Laboratory data

| composition | linear thermal expansion coefficient [10⁻⁶/K], lab-measured |
|---|---|
| Si3N4 (ceramic, commercial substrate, likely contains sintering aids, 313 to 673 K) | 2.6 |
| Al (at standard temperature) | 22.38 |
| Cr2O3 (R-3c, corundum, along a, 1743 to 1943 K) | 13.3 |
| Ag (typical value, moderate temperatures) | 19.8 |